Laboratory data

According to lab measurements, AlN (ceramic, commercial substrate ceramic) has a static permittivity of 8.8. According to lab measurements, CaTiO3 (at 1 kHz, 298 K) has a static permittivity of 167.7. In the laboratory, Sr0.25Ba0.75Nb2O6 (constant stress (unclamped), along c, 298 K) shows a static permittivity of 250. According to lab measurements, InP (cubic) has a static permittivity of 12.9. In the laboratory, SiO2 (quartz, approximate) shows a static permittivity of 5. In the laboratory, Y3Ga5O12 (ceramic, sintered at 1500 C) shows a static permittivity of 11.56. According to lab measurements, Al2O3 (ceramic, α, 99.9% pure, fine-grained, at 1 MHz, 298 K) has a static permittivity of 9.8. In the laboratory, AlP (F-43m, zincblende, low frequency) shows a static permittivity of 9.8.